Reported measurements

composition, source, Curie-Weiss temperature [K]
Co2.5Al0.5O4 (spinel), experimental, -40
"DyNiSi (Pnma, TiNiSi type)", experimental, 0
KMn0.488Co0.512F3 (fitted over 300 to 600 K), experimental, -194
DyCoSi3, experimental, 12
"MnNb2O6 (Pbcn, orthorhombic)", experimental, -18
"NiF2 (P42/mnm, tetragonal)", experimental, -100
USb2 (P4/nmm), experimental, 72
MnO (NaCl type), experimental, -610
MnS (fcc Mn sublattice), experimental, -528
Sc2FeIr5B2, experimental, 241
BiNiO3 (perovskite), experimental, -262
Tm (polycrystal), experimental, 32